## Ba3Gd4O9
Lab-measured results
unit cell: a = 6.163 Å, c = 25.51 Å

## FeAsS (arsenopyrite)
Lab-measured results
unit cell: a = 6.546 Å, b = 9.451 Å, c = 5.649 Å

## Nb3Al (Pm-3n, A15, pressed powder fired in helium)
Lab-measured results
unit cell: a = 5.187 Å

## GeBi4Te7 (P-3m1, GeSb4Te7 type, trigonal)
Lab-measured results
unit cell: a = 4.36 Å

## Li0.5FeCr1.5O4 (spinel)
Lab-measured results
unit cell: a = 8.287 Å

## Ni (fcc)
Lab-measured results
unit cell: a = 3.524 Å

## Mg2Cu (orthorhombic Cb)
Lab-measured results
unit cell: a = 5.284 Å, b = 9.07 Å, c = 18.25 Å

## K2Cu(SO4)2(H2O)6 (cyanochroite)
Lab-measured results
unit cell: a = 9.08 Å, b = 12.123 Å, c = 6.164 Å

## Li7MnN4 (P-43n, fluorite-derived)
Lab-measured results
unit cell: a = 9.571 Å

## Cs0.4Ni0.4V1.6F6 (hexagonal tungsten bronze)
Lab-measured results
unit cell: a = 7.458 Å, c = 7.614 Å

## Y (P63/mmc, A3, hcp)
Lab-measured results
unit cell: a = 3.636 Å, c = 5.762 Å

## Ni21Sc2B6 (Fm-3m, Cr23C6 type)
Lab-measured results
unit cell: a = 10.56 Å

## Al13Co4 (orthorhombic tau^2-Al13Co4 (I))
Lab-measured results
unit cell: a = 38 Å, b = 8.1 Å, c = 32 Å

## Ga6Nd (P4/nbm, Ga6Pu type)
Lab-measured results
unit cell: a = 5.991 Å, c = 7.608 Å

## Pb0.96La0.04Zr0.48Ti0.52O3 (ceramic, tetragonal perovskite, undoped)
Lab-measured results
unit cell: a = 4.036 Å, c = 4.134 Å

## Ag3AuS2 (uytenbogaardtite)
Lab-measured results
unit cell: a = 9.75 Å, c = 9.85 Å

## AlCl3(H2O)6 (R-3c, chloraluminite)
Lab-measured results
unit cell: a = 11.827 Å, c = 11.895 Å

## Ga0.27In0.73P0.40As0.60 (F-43m, zincblende, lattice matched to InP)
Lab-measured results
unit cell: a = 5.869 Å

## Co(NO3)2(H2O)6
Lab-measured results
unit cell: a = 14.295 Å, b = 6.139 Å, c = 12.661 Å

## AsNCa3 (orthorhombic antiperovskite, GdFeO3 type, Pbnm setting)
Lab-measured results
unit cell: a = 6.725 Å, b = 6.72 Å, c = 9.534 Å

## Nb0.753Ga0.247 (annealed 2 h at 800 C)
Lab-measured results
unit cell: a = 5.173 Å

## MgZn2 (hexagonal)
Lab-measured results
unit cell: c = 8.497 Å

## CrSe1.15 (P63/mmc, powder, NiAs type, Se-rich phase limit, about 53.5 at.% Se)
Lab-measured results
unit cell: a = 3.68 Å, c = 6 Å

## Sc2Ti2O7 (Fm-3m)
Lab-measured results
unit cell: a = 4.904 Å